| compound | thermal conductivity [W/(m K)], measured |
|---|---|
| BN (2111 K) | 18.5 |
| Ta4AlC3 (413 MAX phase, 1300 K) | 26 |
| WSe2 (film, disordered layered film from alternating W and Se layers, lowest value reached, 298 K) | 0.05 |
| Sb2Te3 (film, 250 nm MBE film) | 0.42 |